Mn2(AsO4)(OH) (at 589 nm, sarkinite, greatest principal value) by measurement -> refractive index 1.8085
CdS (P63mc, at 625 nm, hexagonal (greenockite), in the basal plane) by measurement -> refractive index 2.458
ZrO2 (film, oxygen-ion-assisted deposition on heated substrate) by measurement -> refractive index 2.23
KAl3Si3O10(OH)2 (at 589 nm, muscovite, single value for birefringent crystal) by measurement -> refractive index 1.59